Forbidden gap
- K2SnAs2S6: 1.89 eV
- NaInSnS4: 2.4 eV